[experimental] NaClO3: formation enthalpy = -86.7 kcal/mol
[experimental] NiSO4 (298 K): formation enthalpy = -208.1 kcal/mol
[experimental] PbSO4: formation enthalpy = -214 kcal/mol
[experimental] AgNO3 (291 K): formation enthalpy = -29.4 kcal/mol
[experimental] Ge3N4 (298 K): formation enthalpy = -15.7 kcal/mol
[experimental] UO3 (298 K): formation enthalpy = -302 kcal/mol
[experimental] Li2Si2O5 (298 K): formation enthalpy = -586.8 kcal/mol
[experimental] NH4NO3 (IV, 298 K): formation enthalpy = -87.27 kcal/mol
[experimental] BeF2 (298 K): formation enthalpy = -245.3 kcal/mol
[experimental] NH4HSO3 (298 K): formation enthalpy = -183.8 kcal/mol
[experimental] Fe3C (298 K): formation enthalpy = 5.98 kcal/mol
[experimental] NbC (298 K): formation enthalpy = -34 kcal/mol